Experimental results

By experiment, one obtains for UAl2 (fcc) a unit cell of a = 7.811 Å.
By experiment, one obtains for MgNi0.47V1.53O4 (Fd-3m, spinel) a unit cell of a = 8.374 Å.
By experiment, one obtains for Rb2KWO3F3 (Fm-3m, cubic Fm-3m) a unit cell of a = 8.917 Å.
By experiment, one obtains for KAlSiO4 (synthetic, orthorhombic) a unit cell of a = 9.01 Å, b = 15.67 Å, c = 8.57 Å.
By experiment, one obtains for LaNi3.9Co0.4Mn0.4Al0.3 a unit cell of a = 5.063 Å, c = 4.035 Å.
Measurements on Ba2SnS4 (orthorhombic) yield a unit cell of a = 17.823 Å, b = 7.359 Å, c = 12.613 Å.
Measurements on Si2N2O (sinoite) yield a unit cell of a = 8.843 Å, b = 5.473 Å, c = 4.835 Å.
Measurements on CoS2 (cP12) yield a unit cell of a = 5.53 Å.
By experiment, one obtains for Gd4.9Ti0.1Si2Ge2 (polycrystal, orthorhombic Gd5Si4 type, 298 K) a unit cell of a = 7.497 Å, b = 14.758 Å, c = 7.793 Å.
By experiment, one obtains for NaFeF4 (monoclinic, 298 K) a unit cell of a = 7.921 Å, b = 5.353 Å, c = 7.543 Å.
Measurements on Cs0.8UO3Cl0.8 (monoclinic, non-stoichiometric, x about 0.8) yield a unit cell of a = 8.74 Å, b = 4.11 Å, c = 7.71 Å.
By experiment, one obtains for Ba(Fe0.67U0.33)O3 (Fm-3m, (NH4)3FeF6 structure, ordered perovskite) a unit cell of a = 8.232 Å.
By experiment, one obtains for ZrSe2 (along c) a unit cell of c = 6.16 Å.
Measurements on (La0.91Eu0.09)2O2SO4 (powder, monoclinic) yield a unit cell of a = 14.224 Å, b = 4.252 Å, c = 8.32 Å.
Measurements on Cs3(AuBr4)2Br3 yield a unit cell of a = 7.706 Å, b = 16.063 Å, c = 18.454 Å.
By experiment, one obtains for UCo (I213) a unit cell of a = 6.358 Å.